{"formula": "PbU2Se5 (orthorhombic, experimental density)", "source": "measured", "density [g/cm³]": 8.65}
{"formula": "InP (298 K)", "source": "measured", "density [g/cm³]": 4.78}
{"formula": "Al (900 K)", "source": "measured", "density [g/cm³]": 2.561}
{"formula": "Co2O3", "source": "measured", "density [g/cm³]": 5.2}
{"formula": "Po (one of several solid forms)", "source": "measured", "density [g/cm³]": 9.2}
{"formula": "Al9FeNi (P21/c, monoclinic T phase)", "source": "measured", "density [g/cm³]": 3.4}
{"formula": "CdSO4 (rhombic)", "source": "measured", "density [g/cm³]": 4.69}
{"formula": "VC (face-centred cubic)", "source": "measured", "density [g/cm³]": 5.7}